composition, source, core-level binding energy [eV]
"Er (3p1/2, for Er)", experimental, 2006
"Fe(Fe(NO)(CN)5) (Fe 2p3/2, nitroprusside iron, for Fe)", experimental, 711.3
"ZnO (P63mc, powder, wurtzite, 1s, lattice oxygen, for O)", experimental, 530.6
"Ba7Nb3.8Mo1.2O20.1 (P-3m1, 7H polytype, 3d5/2, hydrated sample, for Ba, 298 K)", experimental, 781